Pd (annealed) by measurement -> Young's modulus 112 GPa